Laboratory data

Experiment gives TiN (Fm-3m, NaCl type, theoretical density from lattice constant, 298 K) a density of 5.398 g/cm³. Experiments find that Pd2Si (P-62m, hexagonal, large cell) has a density of 9.46 g/cm³. Experiment gives K2SO4 (c,II (α), 291 K) a density of 2.663 g/cm³. Experiment gives ZrO2 (monoclinic) a density of 5.826 g/cm³. Experiment gives CaAl2Si2O8 (anorthite, at STP) a density of 2.765 g/cm³. Experiments find that Ca(ClO4)2(H2O)4 has a density of 2.1 g/cm³. Experiment gives Fe (Im-3m, δ (bcc), 1663 K) a density of 7.36 g/cm³. Experiments find that FeO(OH) (α (goethite)) has a density of 4.269 g/cm³. Experiment gives PbWO4 (I41/a, scheelite) a density of 8.412 g/cm³. Experiments find that Mg2V2O7 (triclinic) has a density of 3.1 g/cm³. Experiments find that Pd9Te4 (P21/c, telluropalladinite, calculated from X-ray cell) has a density of 10.62 g/cm³. Experiment gives SrFe12O19 (P63/mmc, magnetoplumbite) a density of 5.11 g/cm³. Experiment gives Sr2Nb2O7 a density of 5.206 g/cm³. Experiment gives KAlSi3O8 (orthoclase, yellow variety) a density of 2.56 g/cm³. Experiment gives Al2Mg5Se8 (Pna21, orthorhombic, directly measured density) a density of 4.08 g/cm³. Experiment gives ZrOS a density of 4.87 g/cm³. Experiments find that SrY2S4 (orthorhombic) has a density of 3.82 g/cm³. Experiments find that Al4SiN4O2 (15R, calculated from lattice parameters) has a density of 3.39 g/cm³. Experiment gives Ca4Na2Ti4Si3O18F2 (fersmannite) a density of 3.44 g/cm³. Experiment gives S (fibrous pseudo-hexagonal, low-pressure form) a density of 2.01 g/cm³. Experiments find that Al2O3 (R-3c, corundum, X-ray density) has a density of 3.997 g/cm³. Experiment gives Zn3As2 a density of 5.62 g/cm³. Experiment gives K2S2O6 (hexagonal) a density of 2.27 g/cm³. Experiment gives Ag7.9Ge0.9P0.1S6 (orthorhombic, calculated from X-ray cell) a density of 6.204 g/cm³.